Measured properties

PbS (298 K) by measurement -> band gap 0.4 eV
CdS (film, chemical bath deposited buffer layer) by measurement -> band gap 2.4 eV
AlSb (indirect, 300 K) by measurement -> band gap 1.63 eV
Zn3As2 by measurement -> band gap 0.9 eV
SnTe (Fm-3m, rock-salt, direct, 300 K) by measurement -> band gap 0.18 eV
ZnSe (P63mc, wurtzite, direct, low temperature, transmission and reflectivity) by measurement -> band gap 2.8 eV
ZnSe (zincblende, 300 K) by measurement -> band gap 2.8 eV
Al0.43Ga0.57As (at direct-indirect crossover, 300 K) by measurement -> band gap 1.98 eV
Sm4InSbS9 (tetragonal) by measurement -> band gap 2.13 eV
FeSi2 (Cmce, beta, indirect, optical) by measurement -> band gap 0.76 eV
ZnO (hexagonal) by measurement -> band gap 3.2 eV
ZnGeAs1.8P0.2 (I-42d, film, chalcopyrite, epitaxial, lattice matched to GaAs) by measurement -> band gap 1.23 eV
Si (diamond) by measurement -> band gap 1.2 eV
SnO2 (P42/mnm, rutile, approximate, stoichiometric) by measurement -> band gap 3.6 eV
Cu2ZnSnSe4 by measurement -> band gap 1.0 eV
In0.52Al0.48As (lattice-matched to InP) by measurement -> band gap 1.51 eV